Measured properties

formula	transition pressure (lab-measured) [GPa]
GaFeO3 (Pnma, Pbnm, to reduced-volume Pbnm phase, increasing pressure, approximate)	53
NH4Br (solid, 436.6 K)	0.03
Ge (I41/amd, β-Sn, to simple hexagonal)	78
InSb (Cmcm, InSb-IV (P4), to site-disordered orthorhombic Imma phase P5, an intermediate before Immm P3, 298 K)	9